Experimental results

- Fe3C (orthorhombic): unit cell (experimental) a = 4.53 Å, b = 5.09 Å, c = 6.74 Å
- LaNi0.75W0.25O3 (Fm-3m, cubic, doubled perovskite cell, printed as 2a): unit cell (experimental) a = 7.88 Å
- La4RhMg (F-43m, Gd4RhIn type): unit cell (experimental) a = 14.37 Å
- Li0.5SnVSe3: unit cell (experimental) c = 24.42 Å
- Ag3AuS2 (P4122, uytenbogaardtite): unit cell (experimental) a = 9.75 Å
- CeHg3 (P63/mmc, Mg3Cd type): unit cell (experimental) a = 6.76 Å, c = 4.94 Å
- MnCoSi (powder, TiNiSi type, 298 K): unit cell (experimental) a = 5.87 Å, b = 3.69 Å, c = 6.85 Å
- K2WBr6 (tetragonal): unit cell (experimental) a = 7.22 Å, c = 10.64 Å
- FeCo (Pm-3m, CsCl type (B2)): unit cell (experimental) a = 2.85 Å
- PmF3 (P63cm, same c for Z=6 and Z=2 cells, 290 K): unit cell (experimental) c = 7.19 Å
- Cs2KAl3F12 (R-3m): unit cell (experimental) a = 7.07 Å, c = 18.78 Å
- PbTe (doped with 0.67 at.% Bi): unit cell (experimental) a = 6.46 Å